Measured properties

## CaF2
Measured results
formation enthalpy: -286.26 kcal/mol

## PbO2 (α, 298 K)
Measured results
formation enthalpy: -63.2 kcal/mol

## Li4ZrO4 (298 K)
Measured results
formation enthalpy: -567 kcal/mol

## Gd(BrO3)3(H2O)9 (298 K)
Measured results
formation enthalpy: -842.9 kcal/mol

## WSi2 (298 K)
Measured results
formation enthalpy: -22.168 kcal/mol

## Ni(IO3)2(H2O)2 (β, 298 K)
Measured results
formation enthalpy: -263.9 kcal/mol

## As4O6 (monoclinic, 298 K)
Measured results
formation enthalpy: -312.8 kcal/mol

## Gd2O3 (B form, 298 K)
Measured results
formation enthalpy: -433.9 kcal/mol

## YCl3(H2O)6 (298 K)
Measured results
formation enthalpy: -679.87 kcal/mol

## LiI(H2O)2 (298 K)
Measured results
formation enthalpy: -213.03 kcal/mol

## TiC (298 K)
Measured results
formation enthalpy: -44.13 kcal/mol

## CaMg(CO3)2 (298 K)
Measured results
formation enthalpy: -557.29 kcal/mol

## CrAl4 (298 K)
Measured results
formation enthalpy: -16.4 kcal/mol

## SrS2O6(H2O)4 (298 K)
Measured results
formation enthalpy: -693.1 kcal/mol

## NiTi2 (fcc, 298 K)
Measured results
formation enthalpy: -20 kcal/mol

## FeS (298 K)
Measured results
formation enthalpy: -24 kcal/mol

## NaNH2 (orthorhombic, 298 K)
Measured results
formation enthalpy: -28.4 kcal/mol

## H2SeO4 (298 K)
Measured results
formation enthalpy: -130.23 kcal/mol

## AlAs (298 K)
Measured results
formation enthalpy: -29.3 kcal/mol

## Sr2Fe2O5 (298 K)
Measured results
formation enthalpy: -509.6 kcal/mol

## UBr3Cl (relative to gaseous Br2 or I2, inferred from tabulated entropies, 298 K)
Measured results
formation enthalpy: -220.1 kcal/mol

## GdCl3 (298 K)
Measured results
formation enthalpy: -239.6 kcal/mol

## Pu2O3 (β, 298 K)
Measured results
formation enthalpy: -410 kcal/mol

## KCN (298 K)
Measured results
formation enthalpy: -27.12 kcal/mol

## N2H5Br (solid, 298 K)
Measured results
formation enthalpy: -37.2 kcal/mol

## MnI2 (CdI2 type, 298 K)
Measured results
formation enthalpy: -58 kcal/mol

## GaS (298 K)
Measured results
formation enthalpy: -46.4 kcal/mol

## ZrC0.96 (298 K)
Measured results
formation enthalpy: -48.27 kcal/mol

## CsCl
Measured results
formation enthalpy: -109.86 kcal/mol

## Al4C3
Measured results
formation enthalpy: -50 kcal/mol

## H3PO4
Measured results
formation enthalpy: -304.7 kcal/mol

## SO3 (ice-like)
Measured results
formation enthalpy: -106 kcal/mol